compound, source, electron–phonon coupling constant
Mo, measured, 0.35
"Zn (empirical, from tunnelling, Tc and specific heat)", measured, 0.42
"La0.80Al0.20 (amorphous, mu* = 0.13, Debye temperature estimated by scaling, McMillan)", measured, 0.82
"YMo6S8 (R-3, Chevrel phase)", measured, 0.53
In2Bi (tunnelling), measured, 1.4
"La (dhcp, phonon structure scaled by an ad hoc amplifying factor, tunnelling, 0.9 K)", measured, 0.77
Mg0.70Zn0.15Ga0.15 (amorphous), measured, 0.317
"V3Ga (Pm-3n, A15)", measured, 1.2
LaIrP (I41md), measured, 0.67
Pd17Se15 (McMillan), measured, 0.54
"Hf (Coulomb pseudopotential taken as 0.1, McMillan)", measured, 0.25
"Cu (film, epitaxial nanometric films)", measured, 0.093
V3Ga, measured, 1.17
"Os (from Tc and Debye temperature, mu* = 0.13, McMillan)", measured, 0.39
"Pb0.9Cu0.1 (amorphous, film, tunnelling)", measured, 2
Sn (crystalline state), measured, 0.7
"Cu (film, from electron relaxation time, Debye phonon spectrum assumed, 298 K)", measured, 0.08
"Nb3Sn (Pm-3n, A15)", measured, 1.6
Ag0.155Zn0.845, measured, 0.289
"Nb0.4Mo0.6 (bcc, from measured Tc with mu* = 0.13, McMillan)", measured, 0.31
"In (point-contact (transport-like) lambda, free-electron model)", measured, 0.85
V3Ga0.9Sn0.1 (A15), measured, 0.73
Hf0.5Zr0.5V2 (Laves phase), measured, 1.02
"C8K (from measured Tc and Debye temperature, Coulomb pseudopotential 0.1 assumed, McMillan)", measured, 0.3